Measurements on NiTe (298 K) yield a heat capacity of 12.554 cal/(mol K).

Measurements on Mn (α, 300 K) yield a heat capacity of 6 cal/(mol K).